Values from experiment

compound & method & smallest direct gap [eV] \\
\hline
CrSi2 (film, epitaxial A-type film on Si(111), optical absorption) & experiment & 0.37 \\
GaP (optical absorption, 0 K) & experiment & 2.88 \\
FeSi2 (Cmce, film, β, epitaxial on Si(111), molecular beam epitaxy, Y point, photoreflectance, 77 K) & experiment & 0.92 \\
AlAs (F-43m, zincblende, at zone centre, extrapolated to 0 K, 0 K) & experiment & 3.1 \\
Si & experiment & 3.2 \\
HgGa2S4 (I-4, thiogallate, optical, 300 K) & experiment & 2.84 \\
CrSiTe3 & experiment & 1.2 \\
MoSe2 (P63/mmc, 2H, A exciton series limit, E perpendicular to c, exciton absorption series, 77 K) & experiment & 1.69 \\
Fe2O3 (corundum, photoelectrochemical spectral response) & experiment & 2.58 \\
Ga0.25Al0.75As (film, electroreflectance, 300 K) & experiment & 2.49 \\
FeSi2 & experiment & 0.83 \\
GaP (Γ valley, unstrained bulk) & experiment & 2.78 \\